Laboratory data

Si (electron-irradiated, introduced at low temperature, for vacancy) by measurement -> defect level above the valence band 0.11 eV
C (diamond, donor, for N A centre (aggregated nitrogen)) by measurement -> defect level above the valence band 1.4 eV
Si (double donor, interstitial, activation energy, for Mn) by measurement -> defect level above the valence band 0.27 eV
MgO (acceptor on Mg site, hole release energy, for Li) by measurement -> defect level above the valence band 0.6 eV
Si (acceptor, defect configuration uncertain, for Pd) by measurement -> defect level above the valence band 0.34 eV
Si (for Cd) by measurement -> defect level above the valence band 0.3 eV
Ge (first acceptor state, for Zn) by measurement -> defect level above the valence band 0.03 eV
CdSe (P63mc, wurtzite, deep donor Fe2+(3d6), Cd site, from photo-ionization threshold subtracted from gap, for Fe) by measurement -> defect level above the valence band 0.58 eV